composition	density (experimental) [g/cm³]
ThO2 (Fm-3m, fluorite, 298 K)	10
Cu2BaSnSe4 (orthorhombic, calculated from X-ray cell)	5.5
NdCrO3 (perovskite, from unit-cell volume)	7.1
Au (at 273 or 293 K)	19
Ca2NaMg5(AlSi7O22)(OH)2 (edenite)	3
Ce2(SO4)3(H2O)4 (P21/c, monoclinic)	3.3
Pb5SbAsS8 (P21/m, geocronite)	6.4
Fe0.923Si0.077 (4 wt% Si, non-oriented)	7.7
NiS2 (Pa-3, vaesite)	4.5
YB6	3.7
Zn2(PO4)(OH) (P-1, tarbuttite, calculated from X-ray cell)	4.1
Pd9Te4 (telluropalladinite)	10
NaAlSi2O6 (jadeite, natural sample, exact composition not known)	3.3
Ni3Pb2S2 (R-3m, shandite, calculated from lattice constants)	8.9
Nb (at STP)	8.6
NH4Al(SO4)2(H2O)12 (tschermigite, 293 K)	1.6